According to lab measurements, Cr (enthalpy of atomization at 298.15 K, 298.15 K) has a cohesive energy of 396.6 kJ/mol.
According to lab measurements, Mo (standard atomisation enthalpy at 298 K, 298 K) has a cohesive energy of 658 kJ/mol.
In the laboratory, Mg (heat of sublimation) shows a cohesive energy of 140.9 kJ/mol.
In the laboratory, Ir (enthalpy of atomisation) shows a cohesive energy of 669.4 kJ/mol.
According to lab measurements, NH4Cl (solid, enthalpy of atomisation at 298 K, 298 K) has a cohesive energy of 1779.4 kJ/mol.
According to lab measurements, AgCl has a cohesive energy of 545 kJ/mol.
According to lab measurements, K (enthalpy of atomization at 25 °C, 298 K) has a cohesive energy of 90 kJ/mol.
According to lab measurements, As (atomisation enthalpy at 298 K, 298 K) has a cohesive energy of 302 kJ/mol.
According to lab measurements, Co (enthalpy of atomisation at 298 K, from standard state, 298 K) has a cohesive energy of 428.4 kJ/mol.
According to lab measurements, Ta (atomisation enthalpy at 25 C, 298 K) has a cohesive energy of 782 kJ/mol.
According to lab measurements, Rb (standard enthalpy of atomization at 298 K, 298 K) has a cohesive energy of 81 kJ/mol.
According to lab measurements, Ir (standard enthalpy of atomization) has a cohesive energy of 669 kJ/mol.